Values from experiment

Q: What unit cell has been measured for Cr2AlC (P63/mmc)?
A: a = 2.86 Å, c = 12.8 Å.

Q: What unit cell has been measured for Na3NbO4 (monoclinic)?
A: c = 5.73 Å.

Q: What unit cell has been measured for PtI2 (β)?
A: a = 6.588 Å, b = 8.715 Å, c = 6.889 Å.

Q: What unit cell has been measured for Mg (hP2)?
A: a = 3.21 Å.

Task: give the experimental result for Rh0.3Cr0.7 (P63/mmc, ε hcp, quenched from 1300 to 900 °C).
Answer: unit cell a = 2.649 Å, c = 4.274 Å

Q: What unit cell has been measured for OsTi (Pm-3m, B2)?
A: a = 3.077 Å.

Q: What unit cell has been measured for TiO2 (P42/mnm, rutile)?
A: a = 4.585 Å, c = 2.953 Å.

Task: give the experimental result for (Al2O3)11(H2O)3 (P63/mmc, alkali-free β-alumina).
Answer: unit cell a = 5.6 Å, c = 22.702 Å

Task: give the experimental result for C2N2(CH2) (defect-wurtzite).
Answer: unit cell c = 4.047 Å

Task: give the experimental result for Ta2C (P-3m1, β, hexagonal).
Answer: unit cell a = 3.103 Å, c = 4.938 Å

Q: What unit cell has been measured for VTe (P63/mmc, NiAs type (B8))?
A: c = 6.12 Å.

Task: give the experimental result for BiYInNbO7 (Fd-3m, powder, cubic pyrochlore, 298 K).
Answer: unit cell a = 10.566 Å